Measured properties

ErCo2Si2 (I4/mmm, for Er) | measured | effective paramagnetic moment 10.4 μB
Sc2FeRu2.04Ir2.96B2 (fit 100-300 K, for Fe) | measured | effective paramagnetic moment 4.25 μB
AgF2 (for Ag) | measured | effective paramagnetic moment 1 μB
TaBr3 (for Ta) | measured | effective paramagnetic moment 1 μB
Ho (Curie-Weiss fit above 140 K, for Ho) | measured | effective paramagnetic moment 11.2 μB
Mn(NH3)2(CN)2 (for Mn, 90 K) | measured | effective paramagnetic moment 6.32 μB
CoSO4 (Cmcm, α, for Co) | measured | effective paramagnetic moment 5.65 μB
HoH2.93 (hexagonal, hcp Ho sublattice, for Ho) | measured | effective paramagnetic moment 10.1 μB